composition, source, refractive index
"Pb(UO2)(SiO4)(H2O) (at 589 nm, kasolite, least principal value)", measured, 1.9
"(NH4)2UO2(NO3)4(H2O)2 (at 589 nm, middle principal value)", measured, 1.62